Laboratory data

In the laboratory, Pb0.87Sr0.13Te shows a band gap of 0.6 eV.
According to lab measurements, TiO2 (I41/amd, anatase, 4 K) has a band gap of 3.3 eV.
In the laboratory, AgCl (50 K) shows a band gap of 3.2 eV.
According to lab measurements, AlAs (F-43m, zinc blende, indirect, 2 K) has a band gap of 2.23 eV.
In the laboratory, CdTe (bulk) shows a band gap of 1.56 eV.
In the laboratory, PbTe (Fm-3m, NaCl type, direct, at L point, 77 K) shows a band gap of 0.22 eV.
According to lab measurements, SiC (F-43m, 3C, approximate) has a band gap of 2.4 eV.
According to lab measurements, La2O3 (approximate) has a band gap of 6.4 eV.
In the laboratory, TiO2 (approximate, one value quoted for both ZnO and TiO2) shows a band gap of 3.2 eV.
In the laboratory, ZrO2 (film, in ZrO2/SrO/ZrO2 capacitor stack, approximate, photoconductivity) shows a band gap of 5.5 eV.
According to lab measurements, AlSb (indirect, valence band top to X conduction level, 27 K) has a band gap of 1.69 eV.
According to lab measurements, AlN (hexagonal, m-plane crystal, exciton energy plus estimated 71 meV binding energy, polarized reflection, 6 K) has a band gap of 6.1 eV.
In the laboratory, SiC (P63mc, 6H, indirect, exciton energy gap, optical absorption, 4.2 K) shows a band gap of 3.02 eV.
According to lab measurements, In0.05Ga0.95N (film, Mg-doped (10% Mg in target), RF sputtered at 400 C) has a band gap of 2.92 eV.
In the laboratory, AgInSe2 (approximate value) shows a band gap of 1.23 eV.
According to lab measurements, AgCl (Fm-3m, rock-salt, indirect, 300 K) has a band gap of 3.2 eV.
According to lab measurements, Cs2SnAs2Se9 (monoclinic) has a band gap of 1.45 eV.
According to lab measurements, AgAlTe2 (I-42d, chalcopyrite) has a band gap of 2.2 eV.
In the laboratory, Bi2Se3 (298 K) shows a band gap of 0.3 eV.
According to lab measurements, AlAs has a band gap of 2.32 eV.
According to lab measurements, GaSb (F-43m, zincblende, 300 K) has a band gap of 0.75 eV.
In the laboratory, TiO2 (anatase) shows a band gap of 3.3 eV.
In the laboratory, CdSe (P63mc, wurtzite, direct, 0 K) shows a band gap of 1.84 eV.
In the laboratory, ReSi2 (film, from electrical measurements) shows a band gap of 0.18 eV.